Experimental results

formula	thermal conductivity (lab-measured) [W/(m K)]
SiO2 (amorphous, fused silica, 400 K)	1.5